Measured properties

Cu2Se (α, 298 K) | measured | formation enthalpy -59 kJ/mol